Values from experiment

Si (n-type, with CrSi2) by measurement -> Schottky barrier for electrons 0.57 eV
Si ((001) face, n-type, local value at one of two spots, on or beside a dislocation, with CoSi2) by measurement -> Schottky barrier for electrons 0.76 eV
CdS (with Te) by measurement -> Schottky barrier for electrons 1.1 eV
InP (vacuum-cleaved surface, with Au, 77 K) by measurement -> Schottky barrier for electrons 0.56 eV
Si (n-type, with IrSi) by measurement -> Schottky barrier for electrons 0.93 eV
Si (n-type, same on (111) and (100), with Cu) by measurement -> Schottky barrier for electrons 0.61 eV
GaP (with Pt) by measurement -> Schottky barrier for electrons 1.52 eV
ZnO (chemically cleaned, with Au) by measurement -> Schottky barrier for electrons 0.66 eV
Si (n-type, approximate, with Pt) by measurement -> Schottky barrier for electrons 0.87 eV
Si ((100) face, n-type, selenium monolayer-passivated surface, with Cr) by measurement -> Schottky barrier for electrons 0.26 eV
ZnS (n-type, with Pt, 300 K) by measurement -> Schottky barrier for electrons 1.84 eV
GaSb (n-type, with Au) by measurement -> Schottky barrier for electrons 0.68 eV
GaAs ((100) face, effective, 0.1 V reverse bias, n-type, HCl-treated surface, with Ni) by measurement -> Schottky barrier for electrons 0.79 eV
CuInS2 (effective barrier height, with Au) by measurement -> Schottky barrier for electrons 0.83 eV
GaAs (n-type; average where reported values spread, with Cu, 300 K) by measurement -> Schottky barrier for electrons 1.08 eV
GaAs (n-type, typical value, with Al) by measurement -> Schottky barrier for electrons 0.8 eV
CdTe (n-type; average where reported values spread, with Sb, 300 K) by measurement -> Schottky barrier for electrons 0.76 eV
SiC (P63mc, 4H, as-deposited contact, average, with WC) by measurement -> Schottky barrier for electrons 1.12 eV
GaP ((100) face, 2.6e+17 carriers per cm³, 20-45 A Pd interlayer under Au, chemically deposited, with Pd, 300 K) by measurement -> Schottky barrier for electrons 1.35 eV
Si (n-type, silicide contact, with WSi2) by measurement -> Schottky barrier for electrons 0.65 eV
Si (n-type Si, epitaxial MBE contact, not corrected for image force, with ErSi2, 77 K) by measurement -> Schottky barrier for electrons 0.28 eV
ZnSe (n-type, with Ag, 300 K) by measurement -> Schottky barrier for electrons 1.22 eV
Si (n-type Si, with MoSi2) by measurement -> Schottky barrier for electrons 0.69 eV
InP ((100) face, n-type, chemically etched, heated in vacuum before metallization, with Al, 300 K) by measurement -> Schottky barrier for electrons 0.3 eV